compound, source, diffusion prefactor D0 [cm²/s]
"Cu0.55Zn0.45 (Im-3m, polycrystal, β, A2 bcc, for Cu, 909 to 1143 K)", measured, 0.038
"Ni (dilute, for Fe)", measured, 0.8
"CoSi2 (polycrystal, for B, 673 to 1073 K)", measured, 0.004
AlSb (for Al), measured, 0.73
"Al2O3 (R-3c, sapphire, for O, 1773 to 2053 K)", measured, 1900
"Co0.493Al0.507 (Pm-3m, B2, for Co, 1273 to 1573 K)", measured, 1.3
"Ni (chemical diffusion, below 1 at% Si, for Si, 1393 to 1573 K)", measured, 1.5
"Au (for Ni, 973 to 1323 K)", measured, 0.25
"InAs (for Te, 900 to 1200 K)", measured, 3.4e-05
"UO2 (for U, 1723 to 1973 K)", measured, 1.2
"MgO (for O, 1273 to 1923 K)", measured, 1.8e-06
"Ti (bcc, for Ti)", measured, 1
CaFe2O4 (for Fe), measured, 0.4
"Zn0.996Cu0.004 (for Zn, along c)", measured, 0.029
"Al (interdiffusion, extrapolated to 0 at.% Mg, for Mg, 690 to 818 K)", measured, 0.42
"Fe0.96Zn0.04 (interdiffusion, for Zn, 1068 to 1169 K)", measured, 19
"Li (polycrystal, for Pb, 402 to 442 K)", measured, 160
"Fe (Fm-3m, γ (fcc), dilute, for O)", measured, 2.14
"Ti (polycrystal, β, low-activation-energy term of two-exponential fit, for Cr, 1243 to 1923 K)", measured, 0.0074
"Fe0.9Ni0.1 (Fm-3m, gamma, chemical interdiffusion, for Ni, 1273 to 1563 K)", measured, 5.3
"Ge (trace concentration, for Sb, 1110 to 1173 K)", measured, 10
"Sn (bct, for Sn, along c)", measured, 8.2
"Ge (for Ag, 973 to 1173 K)", measured, 0.044
"Se (polycrystal, for Fe, 313 to 373 K)", measured, 1.1e-05
"Ag0.945Tl0.055 (polycrystal, for Ag, 913 to 1073 K)", measured, 0.1
"Mg (anisotropic, for Mg)", measured, 1
"Ti (polycrystal, β, second of two listed Arrhenius terms, for Nb, 1273 to 1873 K)", measured, 20
"Ni0.77Al0.23 (ordered Ni3Al, interdiffusion, Boltzmann-Matano, for Al)", measured, 1.18
"Mo (Im-3m, bcc, for O)", measured, 0.028
"Ce (γ, for Fe, 875 to 990 K)", measured, 0.017
Ni (for Co), measured, 2.8
"Ni (Fm-3m, fcc, for Ni)", measured, 0.92